Laboratory data

Researchers measured AuAl (monoclinic) and found that its unit cell is a = 6.4 Å, b = 3.33 Å, c = 6.32 Å.
When KCN (Fm-3m, rock salt) is measured, the unit cell is a = 6.54 Å.